Experimental results

[lab-measured] PbAs2S4 (sartorite, calculated from X-ray cell): density = 5.05 g/cm³
[lab-measured] ThC (cubic, theoretical): density = 10.67 g/cm³
[lab-measured] YVO4 (I41/amd, Nd-doped laser crystal): density = 4.22 g/cm³
[lab-measured] MnWO4 (huebnerite, specific gravity): density = 7.12 g/cm³